Researchers measured FeS2 (marcasite, 298 K) and found that its formation enthalpy is -40.5 kcal/mol.
When KClO3 (298 K) is measured, the formation enthalpy is -95.1 kcal/mol.
Researchers measured AgCN and found that its formation enthalpy is 33.4 kcal/mol.
When AlF3(H2O)3 (298 K) is measured, the formation enthalpy is -549.1 kcal/mol.
Researchers measured W2B5 (298 K) and found that its formation enthalpy is -35 kcal/mol.
Researchers measured AsI3 (from solid iodine) and found that its formation enthalpy is -12.6 kcal/mol.
When NbC0.489 (298 K) is measured, the formation enthalpy is -21.55 kcal/mol.
Researchers measured MnSeO3(H2O)2 (298 K) and found that its formation enthalpy is -306.9 kcal/mol.
Researchers measured Mg3Si4O10(OH)2 (talc, 298 K) and found that its formation enthalpy is -1413.8 kcal/mol.
When CaTiSiO5 (sphene) is measured, the formation enthalpy is -619 kcal/mol.
Researchers measured Ca2Si3O8(H2O)2.5 (298 K) and found that its formation enthalpy is -1175.7 kcal/mol.
Researchers measured Mo2S3 (298 K) and found that its formation enthalpy is -99 kcal/mol.
When PBr5 is measured, the formation enthalpy is -59 kcal/mol.
Researchers measured CoSO4 (298 K) and found that its formation enthalpy is -212 kcal/mol.
Researchers measured SnS2 (berndtite) and found that its formation enthalpy is -40 kcal/mol.
When Al2O3 (κ, 298 K) is measured, the formation enthalpy is -397 kcal/mol.
When Li2SO4 (298 K) is measured, the formation enthalpy is -334.2 kcal/mol.
When BaSO3 (298 K) is measured, the formation enthalpy is -282.5 kcal/mol.
When TiC (cubic) is measured, the formation enthalpy is -43.85 kcal/mol.
Researchers measured LaF3 (298 K) and found that its formation enthalpy is -421 kcal/mol.
When Mn2O3 (298 K) is measured, the formation enthalpy is -220.7 kcal/mol.
Researchers measured NiAl3 (orthorhombic, 298 K) and found that its formation enthalpy is -36 kcal/mol.
Researchers measured Ni(OH)3 (298 K) and found that its formation enthalpy is -162.1 kcal/mol.
Researchers measured CaCrO4 and found that its formation enthalpy is -337.1 kcal/mol.